Values from experiment

[measured] W (298 K): thermal conductivity = 172.3 W/(m K)